Reported measurements

## UAs (6-coordinated)
Experimental results
bulk modulus: 101 GPa

## H2O2 (solid)
Experimental results
bulk modulus: 14 GPa

## MgF2 (P42/mnm)
Experimental results
bulk modulus: 99 GPa

## Cd
Experimental results
bulk modulus: 48 GPa

## Ni
Experimental results
bulk modulus: 170 GPa

## NaCl
Experimental results
bulk modulus: 25 GPa

## Au (Vinet fit, 300 K)
Experimental results
bulk modulus: 167 GPa

## Bi
Experimental results
bulk modulus: 32 GPa

## Mg1.2Fe0.8SiO4 (Fd-3m, powder, ringwoodite (γ, spinel))
Experimental results
bulk modulus: 183 GPa

## NaClO3 (cubic, from elastic constants)
Experimental results
bulk modulus: 27 GPa

## C (Fd-3m, diamond)
Experimental results
bulk modulus: 420 GPa

## BN (hexagonal, isothermal, 298 K)
Experimental results
bulk modulus: 26 GPa